Table 2. Energy gap of some solids
Material	$E_g$ (eV)
Eu2CuO4	1.7
TaON (P21/c)	2.4